Measured properties

formula	elastic constant C12 (experimental) [GPa]
KI (Fm-3m, NaCl type, 298 K)	4.4